Experimental results

As measured, MnI2 (fit 35-200 K) is found to have a Curie-Weiss temperature of -4 K.

As measured, FeTe2O5Br (P21/c) is found to have a Curie-Weiss temperature of -110 K.

MnYb2Se4 (Fd-3m, spinel, fit 80 to 300 K) was studied experimentally, and its Curie-Weiss temperature equals -23 K.

As measured, Cu0.977Mn0.023 (2 wt% Mn, 273 to 488 K) is found to have a Curie-Weiss temperature of -5 K.

CeRh2Si2 was studied experimentally, and its Curie-Weiss temperature equals -81 K.

NdCd (Pm-3m, CsCl type, sample with excess rare earth) was studied experimentally, and its Curie-Weiss temperature equals 83 K.

Pr0.2Dy0.8Al2 was studied experimentally, and its Curie-Weiss temperature equals 60 K.

Li0.6CoO2 (Curie-Weiss fit with temperature-independent term; weak Curie term, possibly from magnetic impurity) was studied experimentally, and its Curie-Weiss temperature equals -3.78 K.

Ag0.785Mn0.215 (approximate high-temperature Curie-Weiss fit, 743 to 943 K) was studied experimentally, and its Curie-Weiss temperature equals -52 K.

As measured, TbMn6Al6 (I4/mmm, ThMn12 type) is found to have a Curie-Weiss temperature of -26 K.

UIr2Ge2 (LT, primitive orthorhombic) was studied experimentally, and its Curie-Weiss temperature equals -240 K.

As measured, Gd (P63/mmc, α, polycrystal or average) is found to have a Curie-Weiss temperature of 317 K.

MnGeO3 (R-3, ilmenite) was studied experimentally, and its Curie-Weiss temperature equals -245 K.

Sm2(SO4)3(H2O)8 (Curie-Weiss fit with added temperature-independent paramagnetism) was studied experimentally, and its Curie-Weiss temperature equals -62.5 K.

CeAs (Fm-3m, NaCl type) was studied experimentally, and its Curie-Weiss temperature equals -5 K.

As measured, CeP (fit above 10 K) is found to have a Curie-Weiss temperature of 5 K.

As measured, NdRu4As12 (Im-3, filled skutterudite, Curie-Weiss fit below 10 K) is found to have a Curie-Weiss temperature of 2.3 K.

Ce (P63/mmc, hexagonal) was studied experimentally, and its Curie-Weiss temperature equals -46 K.

NdRu4Sb12 (Im-3, filled skutterudite, Curie-Weiss fit above 50 K) was studied experimentally, and its Curie-Weiss temperature equals -28 K.